Experimental results

In the laboratory, Fe2O3 (γ (spinel), B site, relative to iron metal, for Fe, 298 K) shows an isomer shift of 0.41 mm/s. In the laboratory, TeCl2 (relative to I-125 in Cu source, for Te) shows an isomer shift of 0.48 mm/s. In the laboratory, CuFeS2 (chalcopyrite, tetragonal, relative to stainless steel, for Fe, 80 K) shows an isomer shift of 0.36 mm/s. According to lab measurements, Fe2O3 (R-3c, hematite, relative to alpha-Fe, natural iron ore, for Fe, 298 K) has an isomer shift of 0.38 mm/s. In the laboratory, EuCd6 (relative to EuF3/SmF3, 151Eu 21.6 keV, for Eu) shows an isomer shift of -10.8 mm/s. In the laboratory, Fe20Si13O44(OH)11 (deerite, relative to Fe metal; site A, octahedral Fe2+, for Fe, 298 K) shows an isomer shift of 1.13 mm/s. In the laboratory, Fe2Mo6S8 (relative to Fe metal, for Fe, 300 K) shows an isomer shift of 0.77 mm/s. According to lab measurements, FeOOH (δ, against Fe metal; large crystals, for Fe, 295 K) has an isomer shift of 0.35 mm/s. According to lab measurements, K2TeO4 (relative to I-125 in Cu source, for Te) has an isomer shift of -0.98 mm/s. According to lab measurements, FeO(OH) (α, relative to Fe metal, for Fe, 291 K) has an isomer shift of 0.35 mm/s. According to lab measurements, Ba0.3Nd0.7CoO3 (pseudocubic, low-energy line, 57Co-doped sample as source, against 310 stainless steel, for Fe, 298 K) has an isomer shift of 0.2 mm/s. According to lab measurements, CaFeO3 (orthorhombic perovskite, relative to alpha-Fe, for Fe, 298 K) has an isomer shift of 0.07 mm/s. According to lab measurements, FeOOH (δ, relative to sodium nitroprusside (SNP), for Fe) has an isomer shift of 0.64 mm/s. In the laboratory, CoFeF5(H2O)7 (Fe3+ in FeF5(OH2) octahedra, relative to metallic iron at RT, for Fe, 76 K) shows an isomer shift of 0.512 mm/s. In the laboratory, EuOF (against Eu2O3, for Eu, 298 K) shows an isomer shift of -0.72 mm/s. According to lab measurements, Ru(NH3)5(NO)Cl3(H2O) (centre shift relative to Ru metal, for Ru, 4.2 K) has an isomer shift of -0.18 mm/s. In the laboratory, FePO4(H2O)2 (strengite, Fe3+, first sample, doublet of 68% area, relative to room-temperature alpha-Fe, for Fe) shows an isomer shift of 0.42 mm/s. According to lab measurements, (Y0.85Ca0.15)(SrBa)Cu2.49Fe0.01(BO3)0.50O5.50 (P4/mmm, polycrystal, vs metallic Fe at RT; species F, fivefold pyramidal Cu(2) site, for Fe, 298 K) has an isomer shift of 0.277 mm/s. In the laboratory, Fe7C3 (film, relative to α-Fe; site with 184 kOe, for Fe, 298 K) shows an isomer shift of 0.28 mm/s. According to lab measurements, EuFe4P12 (Im-3, filled skutterudite, relative to Fe, for Fe, 77 K) has an isomer shift of 0.16 mm/s. In the laboratory, K3FeF6 (against metallic iron, for Fe, 298 K) shows an isomer shift of 0.42 mm/s. In the laboratory, AuCN (relative to 197Pt/Pt source, liquid helium temperature, for Au) shows an isomer shift of 2.3 mm/s. According to lab measurements, FeOOH (gamma, for Fe) has an isomer shift of 0.38 mm/s. In the laboratory, KAu(SCN)4 (relative to 197Pt/Pt source, liquid helium temperature, for Au) shows an isomer shift of 1.63 mm/s. In the laboratory, Na3H2IO6 (127I, relative to I-, for I) shows an isomer shift of 0.86 mm/s. In the laboratory, Na3Fe(CN)5(H2O) (centre shift relative to sodium nitroprusside, low-spin Fe(II), for Fe) shows an isomer shift of 0.31 mm/s. In the laboratory, Na4FeO4 (relative to alpha-Fe, for Fe) shows an isomer shift of -0.22 mm/s. In the laboratory, Sn (I41/amd, β, relative to BaSnO3, bulk sample, for Sn, 295 K) shows an isomer shift of 2.56 mm/s. In the laboratory, Ti0.5Fe2.5O4 (Fd-3m, spinel, relative to iron metal; A site Fe3+, subspectrum 1, for Fe, 298 K) shows an isomer shift of 0.31 mm/s. According to lab measurements, ZnMnFeO4 (relative to Fe metal, for Fe, 295 K) has an isomer shift of 0.33 mm/s. In the laboratory, KFeS2 (relative to Fe metal, for Fe, 77 K) shows an isomer shift of 0.27 mm/s. According to lab measurements, Cu2SnTe3 (relative to ZnTe, for Te, 130 K) has an isomer shift of 0.24 mm/s.